ZnSe (300 to 600 K) | measured | linear thermal expansion coefficient 8.7 10⁻⁶/K
W (body-centered cubic) | measured | linear thermal expansion coefficient 4.59 10⁻⁶/K
TaB2 (along c, 300 to 1000 K) | measured | linear thermal expansion coefficient 7.14 10⁻⁶/K
Ti (α, hcp, 273 to 373 K) | measured | linear thermal expansion coefficient 8.2 10⁻⁶/K
SiC (particulate reinforcement) | measured | linear thermal expansion coefficient 4 10⁻⁶/K
SiO2 (polycrystal, high quartz (β), high-quartz range, above 573 C inversion, along c) | measured | linear thermal expansion coefficient -1.31 10⁻⁶/K
Ti (α, mean from 20 °C, 293 to 373 K) | measured | linear thermal expansion coefficient 9 10⁻⁶/K
Rh (1000 K) | measured | linear thermal expansion coefficient 11.9 10⁻⁶/K
Y0.5Ca0.5MnO3 | measured | linear thermal expansion coefficient 11 10⁻⁶/K
V (500 K) | measured | linear thermal expansion coefficient 9.9 10⁻⁶/K
TiN | measured | linear thermal expansion coefficient 7.4 10⁻⁶/K
Gd0.99Nd0.01VO4 (I41/amd, zircon, Nd-doped, nominally 1 at%, along a) | measured | linear thermal expansion coefficient 1 10⁻⁶/K
Er (polycrystal, recommended values, 100 K) | measured | linear thermal expansion coefficient 8.2 10⁻⁶/K
Pu (β, 433 to 473 K) | measured | linear thermal expansion coefficient 41 10⁻⁶/K
BaO (Fm-3m, B1, 293 to 1148 K) | measured | linear thermal expansion coefficient 17.8 10⁻⁶/K
Sc (273 to 1173 K) | measured | linear thermal expansion coefficient 12 10⁻⁶/K